Researchers measured Cr (from low-temperature T^3 heat capacity, calorimetric) and found that its Debye temperature is 585 K.
Researchers measured MgF2 (P42/mnm) and found that its Debye temperature is 535 K.